As measured, Zn is found to have a bulk modulus of 58 GPa.